composition, source, bond length [Å]
"Cd(OH)2 (CdX2 type (layered), for Cd-O)", measured, 2.314
"NiO (Fm-3m, rocksalt, mean over the MX6 octahedron, for Ni-O)", measured, 2.084